For KBa₂Ta₃O₁₀, $E_g$ = 3.5 eV.

KNiF₃ has a 6.2 eV band gap.